When LaOs2 is measured, the superconducting temperature is 6.5 K.
Researchers measured BSr2Ca3Cu4O11 and found that its superconducting temperature is 110 K.
When MgB2 (P6/mmm, AlB2 type) is measured, the superconducting temperature is 40.2 K.
When LaRu2.75B2 (orthorhombic) is measured, the superconducting temperature is 4 K.
When Bi2Sr2CaCu2O8 (I4/mmm, Bi2212) is measured, the superconducting temperature is 80 K.
When FeSe (bulk, approximate) is measured, the superconducting temperature is 8 K.
Researchers measured Tl2Ba2CuO6 (maximum value) and found that its superconducting temperature is 92 K.
Researchers measured NbN (film, approximate, high-resistivity granular thin film, about 20 nm) and found that its superconducting temperature is 7.2 K.